As measured, NaNbO3 (first-order transition from antiferroelectric orthorhombic to ferroelectric monoclinic phase, large thermal hysteresis) is found to have a ferroelectric Curie temperature of -100 °C.